Measured properties

composition & method & Curie temperature [K] \\
\hline
EuS0.9948Br0.0052 (Fm-3m, rock-salt) & experiment & 27 \\
MnIn0.2Cr1.8S4 & experiment & 48 \\